Reported measurements

composition & method & magnetic order \\
\hline
LaMnO3 (Jahn-Teller distorted perovskite) & experiment & antiferromagnetic \\
Ca2Fe2O5 (Pnma, collinear, Fe spins parallel to c, 298 K) & experiment & antiferromagnetic \\
Nd (double-hexagonal close-packed) & experiment & antiferromagnetic \\
UGaIr (P-62m, Fe2P type) & experiment & ferromagnetic \\
PrCo2Ge2 & experiment & antiferromagnetic \\
Y2BaCuO5 (powder) & experiment & antiferromagnetic \\
Fe3Al2(SiO4)3 (almandine) & experiment & antiferromagnetic \\
Mn3Si (Fm-3m, DO3, non-collinear) & experiment & antiferromagnetic \\
Cu0.5Co0.5Fe1.95Gd0.05O4 (powder, spinel, 298 K) & experiment & ferrimagnetic \\
Fe2O3 (R-3c, α, hematite, corundum, below Morin point 260 K; slight ferromagnetism above) & experiment & antiferromagnetic \\
Pr0.7Ca0.3MnO3 (charge-ordered, zero field) & experiment & antiferromagnetic \\
Sm0.67Sr0.33CoO3 & experiment & ferromagnetic \\
La0.6Sm0.3Lu2.1Ga0.9Fe4.1O12 (Ia-3d, film, garnet) & experiment & ferrimagnetic \\
Ni0.92Cr0.08 (polycrystal) & experiment & ferromagnetic \\
Cu2MnSn (Heusler alloy, approximate composition) & experiment & ferromagnetic \\
YbTiO3 (collinearity uncertain) & experiment & ferrimagnetic \\
ErVO3 (Pnma, GdFeO3-type perovskite, G-type spin order of V) & experiment & antiferromagnetic \\
FeO(OH) (akaganeite (beta)) & experiment & antiferromagnetic \\
UPdSn (P63mc, GaGeLi type) & experiment & antiferromagnetic \\
U2N2Sb (tetragonal) & experiment & ferromagnetic \\
Fe2O3 (R-3c, hematite, below 260 K; weak ferromagnet at room temperature) & experiment & antiferromagnetic \\
DyH2 & experiment & antiferromagnetic \\
Rb2FeCl5(H2O) (Pnma, erythrosiderite type, orthorhombic Pnma) & experiment & antiferromagnetic \\
MnS (fcc Mn lattice) & experiment & antiferromagnetic \\